Reported measurements

Cu0.5Co0.5Fe2O4 (ceramic, averaged over 0.2 to 1 THz, copper-rich regions between grains) by measurement -> refractive index 3.62